{"formula": "CuCl", "source": "measured", "pressure derivative of the bulk modulus": 4.1}
{"formula": "LiCl (Fm-3m, NaCl structure, Murnaghan fit to 45 kbar)", "source": "measured", "pressure derivative of the bulk modulus": 3.36}
{"formula": "MgO (periclase, isothermal)", "source": "measured", "pressure derivative of the bulk modulus": 4}
{"formula": "Mg0.88Fe0.12SiO3 (perovskite, isothermal, 300 K)", "source": "measured", "pressure derivative of the bulk modulus": 3.9}
{"formula": "CoO (298 K)", "source": "measured", "pressure derivative of the bulk modulus": 3.9}
{"formula": "Mg0.96Fe0.04SiO3 (Pnma, bridgmanite)", "source": "measured", "pressure derivative of the bulk modulus": 3.99}
{"formula": "Y (α)", "source": "measured", "pressure derivative of the bulk modulus": 2}
{"formula": "CaSiO3 (Pm-3m, cubic perovskite, with K0 = 232 GPa)", "source": "measured", "pressure derivative of the bulk modulus": 4.8}
{"formula": "RbBr (Fm-3m, NaCl structure, adiabatic, dB_S/dP, 298 K)", "source": "measured", "pressure derivative of the bulk modulus": 5.45}
{"formula": "NH3 (ice)", "source": "measured", "pressure derivative of the bulk modulus": 5.3}
{"formula": "SnI4 (isothermal, 298 K)", "source": "measured", "pressure derivative of the bulk modulus": 5.8}
{"formula": "NaI", "source": "measured", "pressure derivative of the bulk modulus": 5.44}
{"formula": "TiO2 (tetragonal, adiabatic modulus)", "source": "measured", "pressure derivative of the bulk modulus": 6.9}
{"formula": "Ge", "source": "measured", "pressure derivative of the bulk modulus": 4.5}
{"formula": "MgSiO3 (high-pressure clinoenstatite, uncertainty 2.7, 300 K)", "source": "measured", "pressure derivative of the bulk modulus": 5.4}
{"formula": "Re", "source": "measured", "pressure derivative of the bulk modulus": 4.05}
{"formula": "InAs", "source": "measured", "pressure derivative of the bulk modulus": 4.5}
{"formula": "CuH (298 K)", "source": "measured", "pressure derivative of the bulk modulus": 2.7}
{"formula": "Ga2O3 (α)", "source": "measured", "pressure derivative of the bulk modulus": 5.9}
{"formula": "Fe3C (Pnma, cementite, paramagnetic, equation-of-state fit, 300 K)", "source": "measured", "pressure derivative of the bulk modulus": 5.9}
{"formula": "CaO (Fm-3m, polycrystal, lime, isothermal modulus, 98% dense, 298 K)", "source": "measured", "pressure derivative of the bulk modulus": 5.26}
{"formula": "SiO2 (P42/mnm, stishovite (rutile type), isothermal, data to 16 GPa)", "source": "measured", "pressure derivative of the bulk modulus": 2.6}
{"formula": "CaF2", "source": "measured", "pressure derivative of the bulk modulus": 4.7}
{"formula": "PbTe", "source": "measured", "pressure derivative of the bulk modulus": 5.2}